{"formula": "Co3B (Fe3C type)", "source": "measured", "unit cell": "a = 4.411 Å, b = 5.235 Å, c = 6.635 Å"}
{"formula": "Ni67Al25Co8 (Pm-3m, L1_2, homogenized and aged, 293 K)", "source": "measured", "unit cell": "a = 3.571 Å"}
{"formula": "PuH2.15 (cubic, 300 K)", "source": "measured", "unit cell": "a = 5.358 Å"}
{"formula": "LiAlSi2O6 (γ-spodumene (high-quartz structure))", "source": "measured", "unit cell": "a = 5.217 Å, c = 5.464 Å"}
{"formula": "Nb2SnC (211 MAX phase)", "source": "measured", "unit cell": "a = 3.24 Å, c = 13.8 Å"}
{"formula": "Na4SiS4 (orthorhombic)", "source": "measured", "unit cell": "a = 13.677 Å, b = 8.784 Å, c = 6.889 Å"}
{"formula": "Nb0.4W0.6", "source": "measured", "unit cell": "a = 3.2 Å"}
{"formula": "Sb2MnO4 (P42/mbc, Pb3O4 type)", "source": "measured", "unit cell": "a = 8.685 Å, c = 5.98 Å"}
{"formula": "TmI3 (hexagonal)", "source": "measured", "unit cell": "a = 7.415 Å, c = 20.78 Å"}
{"formula": "Li0.648Zn0.2Ti0.5Mn0.05Fe1.598O4 (Fd-3m, ceramic, spinel, sintered 1283 K for 2 h, 92.8% main phase)", "source": "measured", "unit cell": "a = 8.365 Å"}
{"formula": "Gd0.556Mg0.67Al10.33O17 (β''-Al2O3)", "source": "measured", "unit cell": "a = 5.612 Å, c = 33.134 Å"}
{"formula": "YbC6 (P63/mmc, first-stage intercalation compound, hexagonal)", "source": "measured", "unit cell": "a = 4.32 Å, c = 9.147 Å"}